Experiment gives NaBrO3 (cubic, 298 K) a standard entropy of 131 J/(mol K).
Experiments find that NiCO3 (298.15 K) has a standard entropy of 86.19 J/(mol K).
Experiments find that Co3O4 (298 K) has a standard entropy of 114.22 J/(mol K).
Experiment gives PtS (298 K) a standard entropy of 55.1 J/(mol K).